- Eu2Si2O7 (powder, type E (orthorhombic)): density (lab-measured) 5.33 g/cm³
- Na2SO4 (III (orthorhombic)): density (lab-measured) 2.696 g/cm³
- Pb5(VO4)3Cl (vanadinite, specific gravity, natural mineral): density (lab-measured) 6.88 g/cm³
- TiO2 (Pbca, brookite, X-ray density): density (lab-measured) 4.119 g/cm³
- Sm (rhombohedral): density (lab-measured) 7.537 g/cm³
- PuU (zeta, cubic, from X-ray cell): density (lab-measured) 18.95 g/cm³
- Tl0.5Pb1.75GeS4 (cubic, calculated from X-ray cell): density (lab-measured) 6.1747 g/cm³
- Ce4Si3S12 (trigonal): density (lab-measured) 4.028 g/cm³
- Na0.42Ca0.58Al1.58Si2.42O8 (plagioclase): density (lab-measured) 2.68 g/cm³
- Li2Ni2Mo3O12 (Pnma): density (lab-measured) 4.36 g/cm³
- CaFe3Si2O8(OH) (ilvaite, specific gravity): density (lab-measured) 4 g/cm³
- CuI (F-43m, zincblende, 300 K): density (lab-measured) 5.686 g/cm³
- Pd0.953Ru0.047: density (lab-measured) 12 g/cm³
- (NH4)4UF8 (C2/c): density (lab-measured) 2.982 g/cm³
- CdS (zincblende): density (lab-measured) 4.82 g/cm³
- NaAlSi3O8 (albite, specific gravity): density (lab-measured) 2.62 g/cm³
- Ni5.68SiSe2 (tetragonal, calculated from X-ray cell): density (lab-measured) 7.37 g/cm³
- La0.18Y1.82O3: density (lab-measured) 5.13 g/cm³
- CoFe2O4: density (lab-measured) 5.33 g/cm³
- MnAl2Si2O6(OH)4 (carpholite): density (lab-measured) 2.935 g/cm³
- Ca4FeAl4(PO4)6(OH)4(H2O)12 (kingsmountite): density (lab-measured) 2.51 g/cm³
- ThSiO4 (I41/amd, thorite (zircon type), 298 K): density (lab-measured) 6.668 g/cm³
- Mg2Si (given as specific gravity): density (lab-measured) 1.94 g/cm³
- AlSb (1245 K): density (lab-measured) 4.202 g/cm³
- Mg1.93Mn1.07BO5 (Pbam, ludwigite, X-ray density): density (lab-measured) 3.78 g/cm³
- RbI (300 K): density (lab-measured) 3.549 g/cm³
- Al(OH)3 (P21/c, gibbsite, X-ray density): density (lab-measured) 2.42 g/cm³
- K (initial density of shock-compression samples): density (lab-measured) 0.86 g/cm³
- MgCl2 (given as specific gravity, 298 K): density (lab-measured) 2.325 g/cm³
- GaAs (chromium-compensated): density (lab-measured) 5.32 g/cm³
- Sn4Sb2Te7 (cubic, quenched metastable high-temperature phase): density (lab-measured) 6.349 g/cm³
- Gd2SiO5 (doped with 0.5 mol% Ce): density (lab-measured) 6.71 g/cm³